Laboratory data

Cu by measurement -> shear modulus 46 GPa